Reported measurements

When GaN is measured, the hole mass is 0.75 m_e.
When Si (density-of-states) is measured, the hole mass is 0.55 m_e.
When P (Cmce, black) is measured, the hole mass is 0.26 m_e.
When InAs (single effective mass) is measured, the hole mass is 0.4 m_e.